Measured properties

By experiment, one obtains for V3Sn (cubic, 298 K) a formation enthalpy of -66.9 kJ/mol.